- Li2WO4 (trigonal): standard entropy (measured) 113 J/(mol K)
- SrS: standard entropy (measured) 68 J/(mol K)
- NaBr (Fm-3m, B1, 298 K): standard entropy (measured) 83.7 J/(mol K)
- CaSi (orthorhombic, 298 K): standard entropy (measured) 45.2 J/(mol K)